Values from experiment

compound	diffusion prefactor D0 (experimental) [cm²/s]
Sn0.08Ti0.92 (β, interdiffusion, for Sn, 1363 to 1523 K)	0.00027
K (polycrystal, for K, 273 to 333 K)	0.31
Cu (approximate value, for Zn)	0.21
Pb0.916Sn0.084 (for Ag)	0.02
Nb (bcc, tritium, high-temperature Arrhenius regime, for T)	0.00045
Fe (Im-3m, α (bcc), for Ni)	9.9
KAlSi3O8 (sanidine, for He, 453 to 1123 K)	0.00046
Ni0.62Cr0.38 (fcc, for Cr, 1163 to 1633 K)	0.2
Cr0.0205Zr0.9795 (polycrystal, for Zr, 1200 to 1497 K)	0.00516
Cr0.0349Zr0.9651 (polycrystal, for Zr, 1196 to 1518 K)	0.0205
Pb0.913In0.087 (for In)	0.04
Au0.8Ni0.2 (63Ni tracer, for Ni, 1153 to 1213 K)	0.82
GaAs (fast component, for Cr, 1023 to 1273 K)	2.04e-06
Mo (Mo solid solution, interdiffusion in Mo-rich solid solution, from two temperatures, for Zr, 1923 to 2106 K)	1.6
Th (Fm-3m, α, fcc, for H, 573 to 1173 K)	0.00292
Ti (Im-3m, β, for Ti, 1173 to 1573 K)	0.0002
Bi2Te3 (for Cu, in the basal plane, 298 to 723 K)	0.0034
AgCl (for Na)	8.81
GaAs (for Cd, 1073 to 1373 K)	0.0013
Ti0.5U0.5 (γ, interdiffusion, for Ti, 1223 to 1348 K)	0.0095
Ge (for Ge)	10
Al (for Cu)	0.085
Ni (interdiffusion, 0 to 0.93 at% Mo, for Mo, 1423 to 1673 K)	3
Ag (for Ag, 998 to 1223 K)	0.895